formula, source, effective paramagnetic moment [μB]
"Mn(NH3)2(CN)2 (for Mn, 195 K)", experimental, 6.26
"UCu5 (F-43m, polycrystal, UNi5 type, annealed at 1210 K, fit with constant term, for U)", experimental, 2.28
FeO (for Fe), experimental, 5.33
"ZnMnO3 (high-pressure phase, for Mn)", experimental, 3.9
"MgMnGaO4 (spinel, for Mn)", experimental, 4.9
"K3CuF6 (for Cu, 300 K)", experimental, 2.8
"Ce (metal, paramagnetic state, for Ce)", experimental, 2.51
"K2CoCl4 (room temperature measurement only, for Co, 298 K)", experimental, 4.83
"KFeF3 (for Fe, 300 K)", experimental, 4.27
"YbCo2Zn20 (Curie-Weiss fit above 2 K, for Yb)", experimental, 4.3
"TmCu4Al (P6/mmm, CaCu5 type, for Tm)", experimental, 7.57
"Fe (bcc, from Curie constant, for Fe)", experimental, 3.17
"LaFe4As12 (Im-3, filled skutterudite, for Fe)", experimental, 0.96
"Yb0.95Sc0.05CuAl (P-62m, Fe2P type, high-temperature Curie-Weiss fit, up to 1000 K, for Yb)", experimental, 4.3
"K2FeO4 (corrected for considerable ferromagnetic impurity, for Fe)", experimental, 3.06
"VBr3 (for V, 90 K)", experimental, 2.51